HfO2 (plasma oxidation of Hf, with GaN, HfO2's edge is higher) by measurement -> size of the valence band offset 0.1 eV